As measured, YbMnO3 (P63cm, hexagonal, approximate, high-temperature linear fit up to 300 K, along c) is found to have a Curie-Weiss temperature of -180 K. As measured, Dy3Al2 (in the basal plane) is found to have a Curie-Weiss temperature of 20 K.